Measured properties

Researchers measured CaCuSi4O10 (at 589 nm, in the basal plane) and found that its refractive index is 1.6354. When SrWO4 (I41/a, at 589.3 nm, scheelite, along c) is measured, the refractive index is 1.8853. When Ca4O3Br2(H2O)15 (at 589 nm, greatest principal value) is measured, the refractive index is 1.559. When CdS (at 632 nm) is measured, the refractive index is 2.47. Researchers measured MgO (visible) and found that its refractive index is 1.736. Researchers measured CsNiF3 (at 589 nm, middle principal value) and found that its refractive index is 1.4784. When PbS (at 1900 nm) is measured, the refractive index is 4.24. When KNbO3 (at 632.8 nm, along c) is measured, the refractive index is 2.169. When Mn7(AsO4)2(OH)8 (at 589 nm, allactite, yellow light, middle principal value) is measured, the refractive index is 1.786. When BaF2 (Fm-3m, at 546.07 nm, fluorite) is measured, the refractive index is 1.4759. Researchers measured Fe7Si8O22F2 (at 589 nm, least principal value) and found that its refractive index is 1.665. Researchers measured Na(UO2)(PO4)(H2O)4 (P4/nmm, at 589 nm, sodium autunite, along c) and found that its refractive index is 1.559. Researchers measured Mn5(OH)4(AsO4)2 (P212121, at 589 nm, arsenoclasite, least principal value) and found that its refractive index is 1.787. Researchers measured SrAl2Si2O8 (at 589 nm, greatest principal value) and found that its refractive index is 1.586. When Zn(NH3)2Cl2 (at 589 nm, middle principal value) is measured, the refractive index is 1.618. When Al(OH)3 (at 589.3 nm, 293 K) is measured, the refractive index is 1.58. Researchers measured (NH4)3La(SO4)3 (least principal value) and found that its refractive index is 1.58. Researchers measured CaWO4 (at 589.3 nm, along c) and found that its refractive index is 1.9343. When CaCuAlSi2O6(OH)3 (C2/m, at 589 nm, papagoite, middle principal value) is measured, the refractive index is 1.641. When InN (long-wavelength limit) is measured, the refractive index is 2.88. Researchers measured SnO2 (at 589 nm, tetragonal, in the basal plane) and found that its refractive index is 1.993. When NaCl (at 9000 nm, 298 K) is measured, the refractive index is 1.5. Researchers measured KUO2VO4 (at 589 nm, least principal value) and found that its refractive index is 1.71. Researchers measured BaSiO3 (at 589 nm, least principal value) and found that its refractive index is 1.673. Researchers measured GaAs (at 1127 nm, 298 K) and found that its refractive index is 3.455. Researchers measured Mg3(PO4)2(H2O)22 (at 589 nm, least principal value) and found that its refractive index is 1.461. Researchers measured BeAl2O4 (at 589 nm, chrysoberyl, synthetic alexandrite, greatest principal value) and found that its refractive index is 1.751. When Ca3(OH)2SiO4(H2O) (at 589 nm, greatest principal value) is measured, the refractive index is 1.597. Researchers measured SiO2 (amorphous, film, photo-CVD film grown at 160 C) and found that its refractive index is 1.452. When Al2O3 (R-3c, at 1010 nm, sapphire, slightly birefringent) is measured, the refractive index is 1.755. When TiO2 (at 589 nm, brookite, greatest principal value) is measured, the refractive index is 2.705. When Al2SiO4F2 (at 589 nm, topaz, mean of principal indices) is measured, the refractive index is 1.62.